Values from experiment

Experiments find that Na2WO4 has a heat of fusion of 24.27 kJ/mol.

Experiments find that Na2O (γ-cubic) has a heat of fusion of 41.84 kJ/mol.

Experiments find that ZnBr2 has a heat of fusion of 16 kJ/mol.

Experiment gives Fe0.947O (wüstite, in equilibrium with iron) a heat of fusion of 31.3 kJ/mol.

Experiment gives WCl5 a heat of fusion of 20.6 kJ/mol.

Experiments find that KF has a heat of fusion of 27.2 kJ/mol.

Experiment gives CaTiSiO5 (titanite) a heat of fusion of 123.8 kJ/mol.

Experiment gives KMgCl3 a heat of fusion of 53.09 kJ/mol.

Experiment gives KOH a heat of fusion of 7.5 kJ/mol.

Experiment gives Ag2SO4 (P63mc, high-temperature hexagonal) a heat of fusion of 17.9 kJ/mol.

Experiment gives H2SO4(H2O) a heat of fusion of 19.37 kJ/mol.

Experiment gives Sb4O6 a heat of fusion of 110.11 kJ/mol.

Experiments find that AgNO3 has a heat of fusion of 11.53 kJ/mol.

Experiments find that KF (cubic) has a heat of fusion of 28.24 kJ/mol.

Experiment gives S (monoclinic) a heat of fusion of 1.72 kJ/mol.

Experiments find that LiBO2 has a heat of fusion of 33.8 kJ/mol.

Experiment gives Ge a heat of fusion of 36.95 kJ/mol.

Experiment gives WCl5 a heat of fusion of 24 kJ/mol.

Experiments find that CoAl has a heat of fusion of 62.76 kJ/mol.

Experiments find that TaI5 has a heat of fusion of 7.74 kJ/mol.

Experiments find that Zr has a heat of fusion of 19.3 kJ/mol.

Experiment gives GaLi a heat of fusion of 33.4 kJ/mol.

Experiment gives TeO2 a heat of fusion of 29.1 kJ/mol.

Experiment gives Na2CO3 a heat of fusion of 30 kJ/mol.